compound	defect level below the conduction band (experimental) [eV]
Si (interstitial carbon, for C)	0.12
Si (interstitial, donor, (0/+), negative U, for B)	0.13
Si (donor, approximate value, neutron-irradiated float-zone Si containing hydrogen, annealed, for hydrogen-associated shallow donor)	0.037
Ge (shallow donor, for As)	0.013
Lu2O3 (3+ ground state, optical photoionization threshold, for Ce)	2.5
AlAs (F-43m, zincblende, donor, Si-doped sample, for Si, 300 K)	0.07
Si (donor, ion implanted at 625 C, possibly interstitial N, for N)	0.142
Ge (third acceptor level, substitutional, 3-/2-, for Cu)	0.26
Si (donor 0/+, interstitial, for Ti)	0.28
SiC (P63mc, 6H, donor, for N)	0.142
Si (donor, for Pt)	0.82
Si (donor (+/0), interstitial, for C)	0.9
GaAs (deep donor, EL2 0/+ level, n-type, for As antisite (EL2))	0.74
Si (two overlapping Cu-related levels, for Cu)	0.18
GaN (donor, on N site, for O)	0.03
SiC (4H, donor, Z1 0 level of Z1/2, activation energy, after avalanche stress, tentative assignment, for C vacancy)	0.57
Si (diamond, donor, substitutional, for Sb)	0.039
Si (B_i+ charge state, after electron irradiation, for B interstitial)	0.13
InP (acceptor, Cr3+/Cr2+, for Cr)	0.41
C (Fd-3m, diamond, donor, deep level, for N)	1.7
Si (charge transition (-/0), for divacancy)	0.43
GaP (acceptor, substitutional, for V)	0.58
Y3Al5O12 (garnet, electron trap, thermal depth, Ce-doped, 92 K TSL peak, approximate, for Y antisite on Al site)	0.18
GaN (film, donor, C on Ga site, MBE-grown, for C)	0.11
Si (A center, electron-irradiated n-type, for vacancy-oxygen pair)	0.17
GaAs (acceptor, V3+/V2+ transition, V on Ga site, for V)	0.15
CdS (excited state of Eu2+, not ground state, for Eu)	0.13
GaAs (deep acceptor, thermal activation energy from slope of ln(nT^-3/2), for Cr)	0.81
Ge (third acceptor level, Cu3-, substitutional, for Cu)	0.26
Si (double donor, singly ionized state, isolated substitutional, for S)	0.61
GaAs (simple donor, for C)	0.006
SiC (P63mc, 4H, donor, heavily doped, nitrogen concentration about 3e18 cm-3, for N)	0.029